- BeSO4(H2O)4 (at 632.8 nm, along c, 298 K): refractive index (lab-measured) 1.4315
- Cs3Ag2Ba(SCN)7 (at 589 nm, along c): refractive index (lab-measured) 1.6788
- FeO (Fm-3m, at 589 nm, wüstite, actual composition about Fe0.95O): refractive index (lab-measured) 2.32
- NaAlSi3O8 (at 589 nm, low albite, greatest principal value): refractive index (lab-measured) 1.5388
- Si (Fd-3m, at 1550 nm, diamond, 300 K): refractive index (lab-measured) 3.48
- Si3N4 (amorphous, film, LPCVD, contains 4-8 at.% H): refractive index (lab-measured) 2.01
- AlAs (at 900 nm): refractive index (lab-measured) 2.97
- GaAs (at 1250 nm, cubic -43m): refractive index (lab-measured) 3.42
- CaF2 (Fm-3m, at 1256 nm, fluorite, 291 K): refractive index (lab-measured) 1.4275
- KTa0.5Nb0.5O3 (film, at 632.8 nm, tetragonal perovskite, epitaxial film on (001) MgO, in the basal plane, 298 K): refractive index (lab-measured) 2.258
- CaF2 (Fm-3m, at 1600 nm, fluorite, relative to air, 293 K): refractive index (lab-measured) 1.4258
- Sn (red light): refractive index (lab-measured) 1.66
- Ba2NaNb5O15 (point group mm2, along b): refractive index (lab-measured) 2.321
- Be3Al2(SiO3)6 (at 589.3 nm, beryl, approximate, varies between samples, along c): refractive index (lab-measured) 1.575
- CuGaS2 (at 10000 nm, along c): refractive index (lab-measured) 2.4311
- YFeO3 (at 220-350 GHz, along a, 298 K): refractive index (lab-measured) 4.807
- CuI (F-43m, at 1064 nm, zincblende): refractive index (lab-measured) 2.223
- Mn5(AsO3OH)2(AsO4)2(H2O)4 (C2/c, at 589 nm, villyaellenite, least principal value): refractive index (lab-measured) 1.713
- InAs (F-43m, at 5300 nm, zincblende): refractive index (lab-measured) 3.54
- Ca2Mn3(PO4)3O2(H2O)3 (C2/c, at 589 nm, robertsite, greatest principal value): refractive index (lab-measured) 1.82
- Al3(PO4)2(OH)3(H2O)5 (at 589 nm, wavellite, single value listed for anisotropic crystal): refractive index (lab-measured) 1.54
- Ba2NaNb5O15 (at 633 nm, along b): refractive index (lab-measured) 2.3205
- YAlO3 (at 633 nm): refractive index (lab-measured) 1.95
- LiAlSiO4 (at 589 nm, high eucryptite, hexagonal, in the basal plane): refractive index (lab-measured) 1.524